| composition | bond length [Å], measured |
|---|---|
| SmLiO2 (P21/c, powder, δ, shortest of five, for Li-O) | 1.9 |
| AlSb (tetrahedrally coordinated structure, for Al-Sb) | 2.64 |
| Mg2SiO4 (Pnma, olivine type, T-O(1) bond, shortest in tetrahedron, for Si-O) | 1.614 |
| NaNO3 (uncorrected for thermal motion, for N-O, 373 K) | 1.236 |
| AmOCl (P4/nmm, PbFCl type, single M-Cl bond, for Am-Cl) | 3.08 |
| Cu0.854Zn0.146 (Fm-3m, fcc, average over the disordered alloy) | 2.582 |
| LaGdCuO4 (in-plane, within CuO2 sheet, for Cu-O) | 1.936 |
| Al0.015V0.985O2 (T (triclinic), average, V(1) site, for V-O, 298 K) | 1.934 |
| LaPtSi (I41md, LaPtSi type, for La-Si) | 3.23 |
| KAl3Si3O10(OH)2 (powder, muscovite, mean of inner K-O distances, for K-O, 923 K) | 2.82 |
| Ba (for Ba-Ba, 298 K) | 4.35 |
| NiBr2 (R-3m, CdCl2 type, for Ni-Br) | 2.57 |
| ZnO (nonaxial bond, for Zn-O) | 1.97 |
| Ce (fcc, for Ce-Ce) | 3.62 |
| Ce (hcp, for Ce-Ce) | 3.63 |
| K2WO4 (C2/m, for W-O) | 1.79 |
| NaBaPO4 (P-3m1, glaserite type, twelve-coordinate Ba site, for Ba-O) | 2.788 |
| CaCN2 (for Ca-N) | 2.46 |
| NaCa16Si23AlO60(OH)8(H2O)14 (gyrolite, average over Ca coordination polyhedra, for Ca-O) | 2.426 |
| BaS5O6(H2O)2 (triclinic, one terminal S-SO3 bond, for S-S) | 2.12 |
| LuFe6Ge6 (P6/mmm, HfFe6Ge6 type, shortest Fe-Fe distance, 6i-6l, for Fe-Fe) | 2.55 |
| Se (β-Se (monoclinic Se8), for Se-Se) | 2.32 |
| CsNb6Cl12O2 (P21/c, shortest Nb-Cl, for Nb-Cl) | 2.446 |
| Pb(PO3)2 (P21/c, polymetaphosphate, mean over 8-coordinate Pb site, for Pb-O) | 2.64 |